[lab-measured] Cu3AsS4 (orthorhombic): linear thermal expansion coefficient = 3.2 10⁻⁶/K
[lab-measured] Th0.80Ce0.10Zr0.10O2 (Fm-3m, fluorite, 293 to 1473 K): linear thermal expansion coefficient = 9.9 10⁻⁶/K
[lab-measured] Pt (298 to 373 K): linear thermal expansion coefficient = 9.1 10⁻⁶/K
[lab-measured] Al25La50Ni25 (amorphous): linear thermal expansion coefficient = 20 10⁻⁶/K